Measured properties

| compound | static permittivity, lab-measured |
|---|---|
| CaSO4 | 5.66 |
| SrTiO3 (film) | 150 |